NaH2PO4H2O (Pnma, orthorhombic) by measurement -> density 2.04 g/cm³
Na5B2P3O13 by measurement -> density 2.68 g/cm³
UO2(TeO3) (Pca21, schmitterite) by measurement -> density 6.88 g/cm³
Mg3(AsO4)2(H2O)8 (synthetic, specific gravity, 288 K) by measurement -> density 2.609 g/cm³
TaB2 (hexagonal, theoretical density) by measurement -> density 12.6 g/cm³
In(OH)3 (Pn-3m) by measurement -> density 4.41 g/cm³
RuO2 (P42/mnm, rutile, directly measured density) by measurement -> density 7.2 g/cm³
KFe(SO4)2 (yavapaiite) by measurement -> density 2.88 g/cm³